compound, source, thermal conductivity [W/(m K)]
NbAl3, experimental, 29
Na (298 K), experimental, 132
"C60 (fullerite C60, 298 K)", experimental, 0.4
Mo (100 K), experimental, 180
"BeO (approximate, fairly pure crystal, 298 K)", experimental, 400
"C (diamond, 298 K)", experimental, 2720
"Al3Mg2 (β, lattice part, Wiedemann-Franz electronic part subtracted, along [100], 300 K)", experimental, 14
"Si (film, n-type doped polysilicon film)", experimental, 29
"BN (h-BN, trilayer, uncertainty 247, in the basal plane, 298 K)", experimental, 602
"C (graphite, pyrolytic, in the basal plane, 300 K)", experimental, 1950
"W (Im-3m, bcc, 273 to 373 K)", experimental, 167
CdGeAs2 (298 K), experimental, 3.5
"Rh (highest-purity specimen, 100 K)", experimental, 190
"SiO2 (quartz, in the basal plane, 773 K)", experimental, 3.6
"Ne (solid, 20 K)", experimental, 0.3
"KI (Fm-3m, rocksalt, 87 K)", experimental, 12